Reported measurements

Pu0.967Ga0.033 (Fm-3m, δ (fcc), δ-Pu stabilised with 1 wt% Ga, 300 K) | measured | elastic constant C12 26.73 GPa
Ba2Si2TiO8 (fresnoite, 298 K) | measured | elastic constant C12 58 GPa
ZnS (hexagonal, constant electric field) | measured | elastic constant C12 69.2 GPa
Ni2SiO4 (Fd-3m, spinel, 298 K) | measured | elastic constant C12 155 GPa
Fe3O4 (magnetite, spinel, 298 K) | measured | elastic constant C12 104 GPa
SiO2 (trigonal) | measured | elastic constant C12 8 GPa
LiI (Fm-3m, NaCl structure, adiabatic, 298 K) | measured | elastic constant C12 14.21 GPa
Mg (hexagonal, adiabatic, 298 K) | measured | elastic constant C12 25 GPa
Mg1.8Fe0.2SiO4 (olivine, isothermal, 298 K) | measured | elastic constant C12 69.8 GPa
Ti0.7719Nb0.2083Sn0.0198 (Im-3m, β (bcc), composition converted from wt%) | measured | elastic constant C12 101.6 GPa
In (tetragonal, adiabatic, 298 K) | measured | elastic constant C12 40.1 GPa
V (Im-3m, bcc, adiabatic, 300 K) | measured | elastic constant C12 120.17 GPa